Values from experiment

composition	cohesive energy (experimental) [eV per atom]
ZnSe (298 K)	2.73
O (cubic)	2.6